Reported measurements

composition, source, saturation moment per atom [μB]
Tb0.1Zr0.9Fe2 (4.2 K), measured, 0.97
"Fe0.6Co0.4 (bcc, maximum of the Fe-Co series, composition approximate)", measured, 2.5
"Au4V (I4/m, Ni4Mo type)", measured, 0.18
NiCr2O4, measured, 0.014
Co2Cr0.6Fe0.4Al (bulk), measured, 0.85
NiPt (disordered), measured, 0.25
Gd0.6Dy0.4Co5, measured, 0.078
LaCo5, measured, 1.2
"Ho (ferromagnetic moment near 0 K, easy axis, along b, 0 K)", measured, 10
"TmMn2 (P63/mmc, C14)", measured, 1.8
Ni0.959Zn0.041, measured, 0.52
"Mn2VAl (Fm-3m, L2_1)", measured, 0.46
"SmFe8Co2SiC0.5 (I41/amd, powder, BaCd11 type, 4.2 K)", measured, 1.1
"Sr2Fe0.9V0.1MoO6 (I4/m, tetragonal double perovskite)", measured, 0.27
"Fe (derived from measured saturation magnetisation, 0 K)", measured, 2.2
"Li(Fe0.7Al0.3)5O8 (spinel, 0 K)", measured, 0.014